{"formula": "ZrB2 (P6/mmm, hexagonal)", "source": "measured", "elastic constant C13 [GPa]": 121}
{"formula": "CaWO4", "source": "measured", "elastic constant C13 [GPa]": 56.17}
{"formula": "Ca6Al2(SO4)3(OH)12(H2O)26 (ettringite)", "source": "measured", "elastic constant C13 [GPa]": 20}
{"formula": "Al2O3 (sapphire)", "source": "measured", "elastic constant C13 [GPa]": 114}
{"formula": "BaSO4 (barite, 298 K)", "source": "measured", "elastic constant C13 [GPa]": 34.1}
{"formula": "Hg (rhombohedral, 83 K)", "source": "measured", "elastic constant C13 [GPa]": 30.3}
{"formula": "Li2SO4(H2O) (monoclinic, 298 K)", "source": "measured", "elastic constant C13 [GPa]": 17.3}
{"formula": "NH4H2PO4 (tetragonal, 298 K)", "source": "measured", "elastic constant C13 [GPa]": 19.8}
{"formula": "Cd (298 K)", "source": "measured", "elastic constant C13 [GPa]": 40.6}
{"formula": "TiB2 (P6/mmm, hexagonal)", "source": "measured", "elastic constant C13 [GPa]": 101}
{"formula": "Be (adiabatic, 298 K)", "source": "measured", "elastic constant C13 [GPa]": 14}
{"formula": "Si3N4 (P63/m, β)", "source": "measured", "elastic constant C13 [GPa]": 120}
{"formula": "U (orthorhombic, 293 K)", "source": "measured", "elastic constant C13 [GPa]": 21.76}
{"formula": "La3Ga5SiO14 (P321, langasite, 1224 K)", "source": "measured", "elastic constant C13 [GPa]": 87.8}
{"formula": "HgIn2Te4 (I-42m, defect stannite)", "source": "measured", "elastic constant C13 [GPa]": 21.8}
{"formula": "Si3N4 (β)", "source": "measured", "elastic constant C13 [GPa]": 127}
{"formula": "CdS", "source": "measured", "elastic constant C13 [GPa]": 51}
{"formula": "NH4H2PO4 (tetragonal (-42m))", "source": "measured", "elastic constant C13 [GPa]": 20}
{"formula": "CoSO4(H2O)7 (monoclinic, 298 K)", "source": "measured", "elastic constant C13 [GPa]": 15.8}
{"formula": "Al2O3 (trigonal (rhombohedral))", "source": "measured", "elastic constant C13 [GPa]": 116}
{"formula": "SiO2 (α quartz)", "source": "measured", "elastic constant C13 [GPa]": 11.9}
{"formula": "Mg0.94Fe0.06SiO3 (orthorhombic pyroxene, 298 K)", "source": "measured", "elastic constant C13 [GPa]": 49.8}
{"formula": "Cd (hexagonal, 298 K)", "source": "measured", "elastic constant C13 [GPa]": 37.55}
{"formula": "V2O3 (273 K)", "source": "measured", "elastic constant C13 [GPa]": 150}